Values from experiment

Experiment gives GaAs a hole mass of 0.56 m_e.
Experiment gives CdS (along c, 0 K) a hole mass of 5 m_e.